Experimental results

## Mg0.84Fe0.16SiO3 (orthorhombic)
Experimental results
elastic constant C55: 76.4 GPa

## CaSO4(H2O)2 (gypsum, 298 K)
Experimental results
elastic constant C55: 32 GPa